composition & method & Curie temperature [K] \\
\hline
Eu0.97La0.03TiO3 (polycrystal) & experiment & 5.7 \\
Fe2O3 (γ (maghemite)) & experiment & 848 \\
Rh2NiGe & experiment & 113 \\
Fe81B10Si9 (amorphous) & experiment & 662 \\